- Fe0.734Si0.167Al0.099 ((111) face): Vickers hardness (measured) 470 kgf/mm²
- TiB (load 0.05 kgf): Vickers hardness (measured) 2800 kgf/mm²
- W (polycrystal, sintered, 99.5% purity, 30 kg load): Vickers hardness (measured) 420 kgf/mm²
- Mo0.829Ta0.171 (300 K): Vickers hardness (measured) 341 kgf/mm²
- KCl (Fm-3m, NaCl structure, 77 K): Vickers hardness (measured) 35 kgf/mm²
- TiN (film, plasma-sprayed coating, 0.1 kgf load, depends strongly on spraying conditions): Vickers hardness (measured) 1050 kgf/mm²
- Sn: Vickers hardness (measured) 5 kgf/mm²
- TiC (ceramic, approximate): Vickers hardness (measured) 3000 kgf/mm²
- Pd (Fm-3m, fcc, annealed): Vickers hardness (measured) 38 kgf/mm²
- Au: Vickers hardness (measured) 19 kgf/mm²
- MoB (β, TaB type): Vickers hardness (measured) 2250 kgf/mm²
- HfN (approximate, bulk or coating): Vickers hardness (measured) 1640 kgf/mm²
- Er (P63/mmc, hcp): Vickers hardness (measured) 55 kgf/mm²
- Cu6SnMoS8 (hemusite): Vickers hardness (measured) 166 kgf/mm²
- Ag2Se (naumannite, natural mineral, 100 g load): Vickers hardness (measured) 148 kgf/mm²
- Mo0.9937Ir0.0063 (411 K): Vickers hardness (measured) 184 kgf/mm²
- Si3N4 (microhardness): Vickers hardness (measured) 1800 kgf/mm²
- Pu2Ni17 (P63/mmc, Th2Ni17 type): Vickers hardness (measured) 500 kgf/mm²
- PuMn2 (Fd-3m, Cu2Mg type): Vickers hardness (measured) 470 kgf/mm²
- Cr3C2 (orthorhombic, microhardness): Vickers hardness (measured) 1300 kgf/mm²
- Pb4FeSb6S14 (jamesonite, natural mineral, 100 g load, prismatic sections): Vickers hardness (measured) 113 kgf/mm²
- Mo0.998Pt0.002 (411 K): Vickers hardness (measured) 139 kgf/mm²
- Dy (298 K): Vickers hardness (measured) 44 kgf/mm²
- Zr2(Fe0.75Ni0.25) (polycrystal, body-centred tetragonal Zr2Fe type, phase in diffusion layer heated at 1020 C, approximate composition): Vickers hardness (measured) 400 kgf/mm²
- Ag (99.95 wt% min purity): Vickers hardness (measured) 25 kgf/mm²
- Cu (polycrystal, unreinforced powder-metallurgy copper): Vickers hardness (measured) 69 kgf/mm²
- MgO (Fm-3m, NaCl type): Vickers hardness (measured) 400 kgf/mm²
- Mo0.829Ta0.171 (186 K): Vickers hardness (measured) 416 kgf/mm²
- FeS2 (Pa-3, pyrite): Vickers hardness (measured) 1500 kgf/mm²
- Au (fcc, annealed, approximate): Vickers hardness (measured) 25 kgf/mm²
- TiN (298 K): Vickers hardness (measured) 1800 kgf/mm²
- Mo0.9324Ir0.0676 (411 K): Vickers hardness (measured) 549 kgf/mm²